## Cu3AsS4 (at 625 nm, enargite, unpolarised, mean over many grains, natural mineral)
Measured results
reflectance: 26.4 %

## Co (film, at 644 nm, 298 K)
Measured results
reflectance: 68 %

## AgFe2S3 (Pmmn, at 640 nm, argentopyrite, R2, higher reflectance of anisotropic section)
Measured results
reflectance: 37.2 %

## PbAs2S4 (P21/c, at 640 nm, sartorite, R2, polished section)
Measured results
reflectance: 34.2 %

## Al (Fm-3m, at 250 nm, fcc)
Measured results
reflectance: 85 %

## Cd (at 3000 nm, polished, near-normal incidence)
Measured results
reflectance: 93 %

## Pt (film, at 1500 nm)
Measured results
reflectance: 81.8 %

## Pb9Sb22S42 (P63, at 580 nm, zinkenite, R1, lower of anisotropic pair)
Measured results
reflectance: 36.7 %

## Tl2S (R-3, at 546 nm, carlinite, R1, lower of the bireflectance pair)
Measured results
reflectance: 38.8 %

## Cu3As (I-43d, at 580 nm, domeykite)
Measured results
reflectance: 53.2 %

## LiF (at 25000 nm, reststrahlen peak maximum, 298 K)
Measured results
reflectance: 90 %

## CuS (covellite, green light, along c)
Measured results
reflectance: 27 %